Band-gap energy
- barium thioaluminate: 4.1 eV
- Pb₃Sb₈S₁₅: 1.6 eV